Experimental results

Measurements on Na7Ca(AlSiO4)6(CO3)1.4(H2O)2 (P63, cancrinite) yield a density of 2.43 g/cm³. By experiment, one obtains for Ca3Al2As4 (C2/c, X-ray density) a density of 3.71 g/cm³. Measurements on CaMn2Be3(SiO4)3 (P21/c, trimerite, from X-ray cell) yield a density of 3.47 g/cm³. Measurements on K3Co(NO2)6(H2O) yield a density of 2.64 g/cm³.